Laboratory data

U0.95Th0.05Pt3 (approximate, large-moment antiferromagnetic phase) by measurement -> Néel temperature 7 K
U0.5Th0.5P by measurement -> Néel temperature 115 K
NiS2 (onset of first-kind (M1) order; further M2 ordering at 30 K) by measurement -> Néel temperature 40 K
Cu4O(SeO3)3 (monoclinic, further magnetic transition at 13 K) by measurement -> Néel temperature 58 K
U2N2Se (P-3m1) by measurement -> Néel temperature 245 K
DyPdSn (Pnma, TiNiSi type) by measurement -> Néel temperature 11.4 K
TbAsO4 (zircon type (orthorhombic below Jahn-Teller transition)) by measurement -> Néel temperature 1.5 K
NiCl2(H2O)2 (upper of two transitions) by measurement -> Néel temperature 7.2 K
CeB6 by measurement -> Néel temperature 2.3 K
Er3Ga5O12 (garnet) by measurement -> Néel temperature 0.79 K
UN (Fm-3m, NaCl type) by measurement -> Néel temperature 52 K
Pd2MnIn (Fm-3m, cubic) by measurement -> Néel temperature 142 K
CsMn0.96Co0.04Cl3(H2O)2 by measurement -> Néel temperature 4.71 K
Co2(OH)3(NO3) (metamagnet) by measurement -> Néel temperature 10 K
LaFeO3 (Pnma, orthorhombic perovskite) by measurement -> Néel temperature 740 K
MnO (face-centred cubic) by measurement -> Néel temperature 116 K
Au5Mn2 by measurement -> Néel temperature 353 K
Li2VOSiO4 by measurement -> Néel temperature 2.9 K
NdRh4B4 (P42/nmc, CeCo4B4 type, upper of two magnetic transitions, sample with RhB and NdRh6B4 impurity phases) by measurement -> Néel temperature 1.31 K
BaNi2(AsO4)2 (R-3) by measurement -> Néel temperature 18.5 K
TmTe (cubic) by measurement -> Néel temperature 0.43 K
CeB6 (quadrupolar ordering at 3.2 K above it) by measurement -> Néel temperature 2.3 K
FeBO3 (approximate) by measurement -> Néel temperature 348.5 K
CaFe3Si2O8(OH) (ilvaite, A-site chains; B sites fully ordered only below 36 K) by measurement -> Néel temperature 116 K